Laboratory data

Researchers measured Zn (298 K) and found that its linear thermal expansion coefficient is 27.5 10⁻⁶/K.
Researchers measured SiO2 (tridymite, strongly stacking-disordered tridymite M, untreated, mean over axes, 573 to 733 K) and found that its linear thermal expansion coefficient is 4 10⁻⁶/K.
When TaSi2 (along c, 293 to 1273 K) is measured, the linear thermal expansion coefficient is 8.8 10⁻⁶/K.
When Al2O3 (discontinuous crystalline fibre, density 3.3 g/cm3) is measured, the linear thermal expansion coefficient is 8.1 10⁻⁶/K.
When ZnS (300 K) is measured, the linear thermal expansion coefficient is 6.9 10⁻⁶/K.
Researchers measured TiAl and found that its linear thermal expansion coefficient is 11.7 10⁻⁶/K.
Researchers measured SnO2 (mean, 293 to 973 K) and found that its linear thermal expansion coefficient is 3.76 10⁻⁶/K.
Researchers measured Ti (Im-3m, β, from lattice parameters, 1173 to 1373 K) and found that its linear thermal expansion coefficient is 10.8 10⁻⁶/K.
Researchers measured CuInTe2 and found that its linear thermal expansion coefficient is 7.1 10⁻⁶/K.
When AgI (α-, β-AgI, 100 K) is measured, the linear thermal expansion coefficient is -0.3 10⁻⁶/K.
Researchers measured CsAlSiO4 (powder, ABW framework type zeolite, orthorhombic, along a, 293 to 1273 K) and found that its linear thermal expansion coefficient is -9.97 10⁻⁶/K.
When Ir (Fm-3m, fcc, 293 K) is measured, the linear thermal expansion coefficient is 6.84 10⁻⁶/K.
When Ti (P63/mmc, hcp, along c) is measured, the linear thermal expansion coefficient is 13.37 10⁻⁶/K.
When Al0.8Ga0.2PO4 (F-43m, high cristobalite, cubic, above transition at 273 C) is measured, the linear thermal expansion coefficient is 4.11 10⁻⁶/K.
Researchers measured CoAl2O4 (298 to 1273 K) and found that its linear thermal expansion coefficient is 8.52 10⁻⁶/K.
When AlN (ceramic, commercial substrate grade AN242, 298 to 673 K) is measured, the linear thermal expansion coefficient is 4.7 10⁻⁶/K.
Researchers measured CuGaTe2 (I-42d, chalcopyrite) and found that its linear thermal expansion coefficient is 11.2 10⁻⁶/K.
When Ba8Ag5Si41 (Pm-3n, type-I clathrate, 150 to 300 K) is measured, the linear thermal expansion coefficient is 7.7 10⁻⁶/K.
Researchers measured SiO2 (α-quartz, along c, 783 K) and found that its linear thermal expansion coefficient is 23.9 10⁻⁶/K.
When PbMoO4 (I41/a, scheelite, in the basal plane, 298 K) is measured, the linear thermal expansion coefficient is 10 10⁻⁶/K.
When CaO (Fm-3m, rock salt) is measured, the linear thermal expansion coefficient is 11.2 10⁻⁶/K.
Researchers measured DyTaO4 and found that its linear thermal expansion coefficient is 10 10⁻⁶/K.
When Pb (polycrystal, rolled chemical lead) is measured, the linear thermal expansion coefficient is 29.5 10⁻⁶/K.
Researchers measured SiO2 (quartz, mean coefficient, in the basal plane) and found that its linear thermal expansion coefficient is 14 10⁻⁶/K.
Researchers measured InN (in the basal plane, 300 K) and found that its linear thermal expansion coefficient is 3.83 10⁻⁶/K.
When Be (mean up to 100 C) is measured, the linear thermal expansion coefficient is 12.4 10⁻⁶/K.
When TiN (Fm-3m, NaCl type, nominal 20-1000 C mean, from bond distances, 293 to 1273 K) is measured, the linear thermal expansion coefficient is 9.4 10⁻⁶/K.
Researchers measured LiAlSiO4 (eucryptite, along a) and found that its linear thermal expansion coefficient is 9.2 10⁻⁶/K.
When U (α, along a, 293 to 923 K) is measured, the linear thermal expansion coefficient is 36.7 10⁻⁶/K.
When SrY2O4 (Pnma, ceramic, CaFe2O4 type, orthorhombic, 300 to 1773 K) is measured, the linear thermal expansion coefficient is 10.7 10⁻⁶/K.
When SiC (ceramic, hot isostatically pressed, 293 to 1273 K) is measured, the linear thermal expansion coefficient is 4.9 10⁻⁶/K.
When Fe2SiO4 (fayalite, along c) is measured, the linear thermal expansion coefficient is 11.9 10⁻⁶/K.